According to lab measurements, Lu (hcp, heat of sublimation at 25 C, 298 K) has a cohesive energy of 102.25 kcal/mol. According to lab measurements, SiO2 has a cohesive energy of 433 kcal/mol. In the laboratory, U (enthalpy of atomisation at 298 K, 298 K) shows a cohesive energy of 126 kcal/mol. According to lab measurements, Cd (sublimation energy of the metal) has a cohesive energy of 27 kcal/mol.